formula & method & piezoelectric coefficient d31 [pC/N] \\
\hline
CdSe (6mm, 298 K) & experiment & -3.92 \\
Ba(Zr0.2Ti0.8)O3 (ceramic, magnitude, sign not printed; spark plasma sintered at 1100 C, annealed at 1300 C) & experiment & 43 \\
Ba3(B3O6)2 (β, 293 K) & experiment & -1.17 \\
Ba0.87Pb0.03Ca0.10TiO3 (ceramic, composition converted from mass percent) & experiment & -40 \\
ZnS (α (6mm), 298 K) & experiment & -1.1 \\
PbTi0.441Zr0.539Cd0.01W0.01O3 (ceramic, poled) & experiment & -90 \\
LiNbO3 (trigonal 3m, 298 K) & experiment & -1 \\
ZnO (hexagonal) & experiment & -5.1 \\
Ba2NaNb5O15 (orthorhombic 2mm) & experiment & -7 \\
ZnO (P63mc, wurtzite) & experiment & -5.43 \\
LiH3(SeO3)2 (298 K) & experiment & -18.4 \\
BaTiO3 (tetragonal, single-domain) & experiment & -33.4 \\
LiNbO3 (from extensional vibration mode, 298 K) & experiment & -0.864 \\
ZnO (6mm, 298 K) & experiment & -5.2 \\
Pb(Mg0.3333Nb0.6667)0.67Ti0.33O3 ([001]-poled, multidomain, effective 4mm symmetry, 298 K) & experiment & -1330 \\
Pb(Mg0.2233Nb0.4467Ti0.33)O3 & experiment & -1330 \\